Experimental results

## Ti2SC (polycrystal)
Measured results
transverse speed of sound: 5200 m/s

## ZnO (X-cut, along a)
Measured results
transverse speed of sound: 2720 m/s